As measured, Mg2Pb (Fm-3m, Voigt average from measured stiffnesses) is found to have a shear modulus of 28 GPa.
As measured, Rb2Si2O5 (amorphous) is found to have a shear modulus of 14 GPa.
As measured, SiO2 (amorphous, fused quartz, 293 K) is found to have a shear modulus of 31 GPa.
As measured, KI (polycrystal, 298 K) is found to have a shear modulus of 5.8 GPa.
As measured, MgO (polycrystal, cubic, 293 K) is found to have a shear modulus of 128 GPa.
V (polycrystal, 293 K) was studied experimentally, and its shear modulus equals 47 GPa.
ZnS (sphalerite, Voigt-Reuss-Hill average, 298 K) was studied experimentally, and its shear modulus equals 32 GPa.
As measured, CaF2 (Fm-3m, fluorite, Hill average of single-crystal constants, 295.5 K) is found to have a shear modulus of 43 GPa.